Values from experiment

In the laboratory, GaN (p-type; sum of electron affinity and band gap) shows an ionisation energy of 7.5 eV.

In the laboratory, InP (sum of gap and electron affinity) shows an ionisation energy of 5.7 eV.

According to lab measurements, Si has an ionisation energy of 5.15 eV.

According to lab measurements, CuSbS2 has an ionisation energy of 4.98 eV.

According to lab measurements, Mn2V2O7 (film, intrinsically n-doped film) has an ionisation energy of 5.5 eV.

In the laboratory, ZnO shows an ionisation energy of 7.47 eV.

According to lab measurements, GaSb has an ionisation energy of 4.91 eV.

According to lab measurements, ZnS ((110) face) has an ionisation energy of 7.5 eV.

In the laboratory, InSb shows an ionisation energy of 4.77 eV.

According to lab measurements, Se (photoemission threshold) has an ionisation energy of 6 eV.

In the laboratory, EuO (Fm-3m, photothreshold) shows an ionisation energy of 2.7 eV.

According to lab measurements, AgCl (photoemission threshold) has an ionisation energy of 6 eV.

According to lab measurements, MgO (film, polycrystalline e-beam evaporated film; printed as work function, valence band top to vacuum) has an ionisation energy of 7.1 eV.

In the laboratory, InSb ((110) face) shows an ionisation energy of 4.77 eV.

In the laboratory, SnO2 (film, 7.5% Mg-doped, spin-coated) shows an ionisation energy of 8.58 eV.

In the laboratory, C (Fd-3m, (100) face, diamond, 2x1 reconstruction) shows an ionisation energy of 5.33 eV.

In the laboratory, Si (Fd-3m, (100) face, diamond, clean 2x1 reconstructed surface) shows an ionisation energy of 5.3 eV.

According to lab measurements, Sn (α, photothreshold) has an ionisation energy of 4.51 eV.

In the laboratory, NaI (photoemission threshold) shows an ionisation energy of 7.3 eV.

According to lab measurements, Si ((111) face, 7x7 reconstructed clean surface) has an ionisation energy of 5.38 eV.

According to lab measurements, SnO2 (film, film on ITO) has an ionisation energy of 8.64 eV.

According to lab measurements, Ar (solid) has an ionisation energy of 13.9 eV.

In the laboratory, SnS (300 K) shows an ionisation energy of 4.71 eV.

In the laboratory, GaAs ((001) face, c(2x8) reconstruction, work function plus Fermi level position) shows an ionisation energy of 5.55 eV.